By experiment, one obtains for GaN (film, undoped n-type, GaN buffer on sapphire, Hall, 70 K) an electron mobility of 3000 cm²/(V s).
Measurements on SnS2 (P-3m1, film, 2.7e+14 carriers per cm³, CdI2 type, n-type, sulphurised at 350 C, Hall) yield an electron mobility of 18 cm²/(V s).